Reported measurements

compound, source, magnetic order
Rb2Mn0.5Ni0.5F4, measured, antiferromagnetic